Measured properties

According to lab measurements, Pd (for D) has a diffusion prefactor D0 of 0.0027 cm²/s.
In the laboratory, Nb (for Co, 1347 to 2173 K) shows a diffusion prefactor D0 of 0.0418 cm²/s.
According to lab measurements, Ge (for Cd) has a diffusion prefactor D0 of 1.75e+09 cm²/s.
In the laboratory, SiO2 (amorphous, Type I vitreous silica, for Na, 523 to 873 K) shows a diffusion prefactor D0 of 0.37 cm²/s.
In the laboratory, U (Im-3m, γ (bcc), high-temperature linear part of Arrhenius plot, for Au) shows a diffusion prefactor D0 of 0.0205 cm²/s.
According to lab measurements, CdAu (for Au, 573 to 863 K) has a diffusion prefactor D0 of 0.17 cm²/s.
According to lab measurements, Ti (alpha, for Mn, along c, 878 to 1135 K) has a diffusion prefactor D0 of 0.049 cm²/s.
In the laboratory, LiF (low-temperature range, for Li, 633 to 833 K) shows a diffusion prefactor D0 of 4.5e-07 cm²/s.
In the laboratory, Ag2S (polycrystal, α, for Ag, 473 to 673 K) shows a diffusion prefactor D0 of 0.00028 cm²/s.
In the laboratory, Co0.8Ni0.2 (polycrystal, paramagnetic region, for Ni, 1363 to 1519 K) shows a diffusion prefactor D0 of 0.41 cm²/s.
In the laboratory, K (polycrystal, for Au, 279 to 326 K) shows a diffusion prefactor D0 of 0.00129 cm²/s.
In the laboratory, Fe (polycrystal, α, ferromagnetic, for Sn, 973 to 1033 K) shows a diffusion prefactor D0 of 5.4 cm²/s.
In the laboratory, Dy2O3 (chemical diffusion, oxidation of substoichiometric oxide in air, for O) shows a diffusion prefactor D0 of 1.63e-05 cm²/s.
In the laboratory, Al0.99Mg0.01 (interdiffusion, for Mg, 690 to 818 K) shows a diffusion prefactor D0 of 0.49 cm²/s.
According to lab measurements, Sn (for In, along [100], 450 to 500 K) has a diffusion prefactor D0 of 34 cm²/s.
In the laboratory, Mo2C (for C, 1743 to 2000 K) shows a diffusion prefactor D0 of 80 cm²/s.
In the laboratory, Ni (low concentration, for Al) shows a diffusion prefactor D0 of 1.87 cm²/s.
According to lab measurements, SiO2 (amorphous, film, glass source, for P) has a diffusion prefactor D0 of 0.2 cm²/s.
In the laboratory, KMg3AlSi3O10(OH)2 (phlogopite, for Ar, 823 to 1353 K) shows a diffusion prefactor D0 of 0.75 cm²/s.
In the laboratory, Fe0.98Cr0.02 (polycrystal, for Cr, 1073 to 1673 K) shows a diffusion prefactor D0 of 3.21 cm²/s.
In the laboratory, KAlSi3O8 (orthoclase, for O) shows a diffusion prefactor D0 of 4.5e-08 cm²/s.
According to lab measurements, NaCl (saturation diffusion coefficient, for Cd, 548 to 773 K) has a diffusion prefactor D0 of 0.0206 cm²/s.
In the laboratory, Fe71.4Co28.6 (polycrystal, bcc, ferromagnetic, for Co, 903 to 1083 K) shows a diffusion prefactor D0 of 0.00125 cm²/s.
According to lab measurements, Tl (polycrystal, α, for Ag, in the basal plane, 353 to 523 K) has a diffusion prefactor D0 of 0.038 cm²/s.